Experimental results

[measured] FeN0.102 (austenite (fcc), vs α-Fe at RT; Fe with 1 N in first shell, m in second; ordered-structure fit, for Fe): isomer shift = 0.09 mm/s
[measured] FeC0.0717 (Fm-3m, austenite, vs alpha-Fe at room temperature; Fe with one nearest C (ordered-model fit), for Fe): isomer shift = -0.003 mm/s
[measured] Ba0.3Nd0.7CoO3 (pseudocubic, low-energy line, 57Co-doped sample as source, against 310 stainless steel, for Fe, 575 K): isomer shift = -0.15 mm/s
[measured] SnCl2 (relative to SnO2, for Sn): isomer shift = 4.1 mm/s